[experimental] Fe (K1, 298 K): magnetic anisotropy constant = 0.046 MJ/m³
[experimental] MnFe2O4 (cubic, K1, 298 K): magnetic anisotropy constant = -0.00379 MJ/m³
[experimental] Y1.2Lu0.5Sm0.4Ca0.9Ge0.9Fe4.1O12 (Ia-3d, film, garnet, uniaxial growth-induced Ku, (111) epitaxial film, along [111]): magnetic anisotropy constant = 0.0023 MJ/m³
[experimental] NiFe2O4 (cubic, K1, 298 K): magnetic anisotropy constant = -0.0062 MJ/m³
[experimental] Fe: magnetic anisotropy constant = 0.05 MJ/m³
[experimental] MnBi (hexagonal, K1, 298 K): magnetic anisotropy constant = 0.91 MJ/m³
[experimental] Mn0.49Zn0.45Fe2.06O4 (293 K): magnetic anisotropy constant = 0.0006 MJ/m³
[experimental] Gd0.31(Fe0.77Co0.23)0.69 (amorphous, film, uniaxial Ku, positive for perpendicular easy axis, evaporated film, 298 K): magnetic anisotropy constant = 0.008 MJ/m³
[experimental] Fe4N (film, cubic K1, 60 nm epitaxial film on SrTiO3(001), 300 K): magnetic anisotropy constant = 0.016 MJ/m³
[experimental] Gd2Co17 (R-3m, Th2Zn17 type, 80 K): magnetic anisotropy constant = -0.28 MJ/m³
[experimental] Sm2Fe17C2.2 (K1, 298 K): magnetic anisotropy constant = 7.4 MJ/m³
[experimental] BaCo1.85Fe16.2O27 (uniaxial Ku1, 100 K): magnetic anisotropy constant = -0.72 MJ/m³
[experimental] Fe0.157Co0.247Ni0.596 (K1; composition converted from mass %, 293 K): magnetic anisotropy constant = -0.0026 MJ/m³
[experimental] Fe7Se8 (NiAs-type): magnetic anisotropy constant = 0.25 MJ/m³
[experimental] Ni0.3Zn0.45Fe2.25O4 (K1, 293 K): magnetic anisotropy constant = -0.0017 MJ/m³
[experimental] BaMnZnFe16O27 (W-type hexagonal ferrite, 293 K): magnetic anisotropy constant = 0.19 MJ/m³
[experimental] Zn0.61Fe2.39O4 (295 K): magnetic anisotropy constant = -0.0007 MJ/m³
[experimental] NiFe2O4 (K1, typical value): magnetic anisotropy constant = -0.007 MJ/m³
[experimental] Fe0.65Co0.35 (cubic, 298 K): magnetic anisotropy constant = 0.018 MJ/m³
[experimental] Fe3O4 (K1, 130 K): magnetic anisotropy constant = 0 MJ/m³
[experimental] Mg0.75Fe2.25O4 (298 K): magnetic anisotropy constant = -0.0048 MJ/m³
[experimental] Fe0.10Co0.20Ni0.70 (Fm-3m, fcc, K1; alloy percentages not stated as at.% or wt.%, 671 K): magnetic anisotropy constant = -0.00138 MJ/m³
[experimental] Co0.036Mg0.75Mn0.53Fe1.71O3.996 (Fd-3m, spinel, K1, 198 K): magnetic anisotropy constant = 0.0042 MJ/m³
[experimental] SmTiFe10 (I4/mmm, ThMn12 type, K1, uniaxial): magnetic anisotropy constant = 4.27 MJ/m³